Measured properties

## Na3AlF6 (at 589 nm, cryolite, mean refractive index)
Measured results
refractive index: 1.33

## Cr2O3 (R-3c, eskolaite, approximate value)
Measured results
refractive index: 2.5

## CaMg4(AsO3)2F4 (at 589 nm, nanlingite, in the basal plane)
Measured results
refractive index: 1.82

## NH4H2PO4 (at 690.7 nm, in the basal plane, 298 K)
Measured results
refractive index: 1.5192

## (NH4)3H(SO4)2 (at 589 nm, letovicite, natural, greatest principal value)
Measured results
refractive index: 1.525

## NaAlSi2O6(H2O) (at 589 nm, analcime)
Measured results
refractive index: 1.4881

## MgSiF6(H2O)6 (at 589 nm, in the basal plane, 298 K)
Measured results
refractive index: 1.3439

## Zn2SiO4 (at 589 nm, willemite)
Measured results
refractive index: 1.7

## Ca2P2O7 (at 589 nm, middle principal value)
Measured results
refractive index: 1.599

## SiO2 (amorphous, at 795 nm)
Measured results
refractive index: 1.4534

## AgCl (film, at 1000 nm)
Measured results
refractive index: 2.02

## CaF2 (3-5 um infrared band)
Measured results
refractive index: 1.41

## CaAl2Si2O8 (anorthite, average index)
Measured results
refractive index: 1.58

## Ni(NH3)4(SCN)2 (middle principal value)
Measured results
refractive index: 1.618

## Ca2Mg0.2Fe0.8Si2O7 (at 589 nm, melilite, along c)
Measured results
refractive index: 1.658

## Sb2O3 (at 589 nm, middle principal value)
Measured results
refractive index: 2.35

## As2S3 (amorphous, at 1550 nm)
Measured results
refractive index: 2.43

## CaHAsO4 (at 589 nm, greatest principal value)
Measured results
refractive index: 1.653

## Na0.6Ca0.4Al1.4Si2.6O8 (at 589 nm, andesine, least principal value)
Measured results
refractive index: 1.549

## Fe3Al4(PO4)4(OH)6(H2O)2 (at 589 nm, gormanite, greatest principal value)
Measured results
refractive index: 1.66

## La2O2S (P-3m1)
Measured results
refractive index: 2.21

## AlAs (at the band gap energy)
Measured results
refractive index: 3.2

## MgAlBO4 (at 589 nm, sinhalite, mean over directions)
Measured results
refractive index: 1.685

## BaF2 (IR window material)
Measured results
refractive index: 1.45

## Na2Mg(CO3)2 (at 589 nm, eitelite, along c)
Measured results
refractive index: 1.45

## NaBePO4 (at 535 nm, beryllonite, greatest principal value)
Measured results
refractive index: 1.5636

## Be2AsO4(OH)(H2O)4 (at 589 nm, bearsite, monoclinic crystal)
Measured results
refractive index: 1.502

## BN (hexagonal, nominally at 540-590 nm, along c)
Measured results
refractive index: 1.66

## GaN (P63mc, at 360 nm, wurtzite, at band gap wavelength)
Measured results
refractive index: 2.67

## K2Pt(NO2)3Cl3 (isomer with one NO2-Cl trans pair, least principal value)
Measured results
refractive index: 1.72

## ZnS (at 1000 nm, Cleartran grade, 298 K)
Measured results
refractive index: 2.27

## CdTe
Measured results
refractive index: 2.67